In the laboratory, Li2UO4 (Fmmm, orthorhombic, shorter uranyl bond (2x), for U-O) shows a bond length of 1.89 Å.